Table 3. Forbidden gap of some solids
Material	Eg (eV)
Li₂BaSnS₄	3.07
Na₆Cd₇S₁₀	2.62